Values from experiment

Cu3Sn (ε) by measurement -> Vickers hardness 343 kgf/mm²
Mo2C ((0001) face, 500 g load, 298 K) by measurement -> Vickers hardness 1450 kgf/mm²
ZrC (film, evaporated coating deposited at 800 C) by measurement -> Vickers hardness 1600 kgf/mm²
Cu11GeAsFe4S16 (P-42m, renierite) by measurement -> Vickers hardness 328 kgf/mm²
BN (cubic, 298 K) by measurement -> Vickers hardness 6430 kgf/mm²
MoB (β, orthorhombic) by measurement -> Vickers hardness 2500 kgf/mm²
Na2SrBa2Al4F20 (bøgvadite, 25 g load) by measurement -> Vickers hardness 300 kgf/mm²
Cr7C3 (hexagonal) by measurement -> Vickers hardness 1600 kgf/mm²